Measured properties

Li2SO4(H2O) (left crystal, Y parallel b, Z parallel c) was studied experimentally, and its piezoelectric coefficient d23 equals -1.72 pC/N.